DyEr3 (spiral or helical, 4.2 K) | measured | magnetic order antiferromagnetic
Co (αCo (fcc)) | measured | magnetic order ferromagnetic
SmRh2 (Fd-3m, C15) | measured | magnetic order ferromagnetic
Na2NiFeF7 (weberite) | measured | magnetic order ferrimagnetic